Experimental results

Experiments find that Yb2Ni17 has a unit cell of a = 8.28 Å, c = 8.024 Å.
Experiment gives SrFe8Al4O19 (powder, M-type hexaferrite) a unit cell of a = 5.779 Å, c = 22.83 Å.